Laboratory data

NbC (cubic) by measurement -> linear thermal expansion coefficient 6.7 10⁻⁶/K
La0.87Sr0.1Cr0.95Cu0.05O3 (ceramic) by measurement -> linear thermal expansion coefficient 9.8 10⁻⁶/K
Al2O3 (hexagonal, along c) by measurement -> linear thermal expansion coefficient 7.2 10⁻⁶/K
Cr2O3 (823 K) by measurement -> linear thermal expansion coefficient 7.3 10⁻⁶/K
Hf (1300 K) by measurement -> linear thermal expansion coefficient 8.4 10⁻⁶/K
MgO (cubic, along a) by measurement -> linear thermal expansion coefficient 10 10⁻⁶/K
SiC (ceramic, engineering ceramic, approximate) by measurement -> linear thermal expansion coefficient 4.3 10⁻⁶/K
SiO2 (tridymite, 293 to 773 K) by measurement -> linear thermal expansion coefficient 15 10⁻⁶/K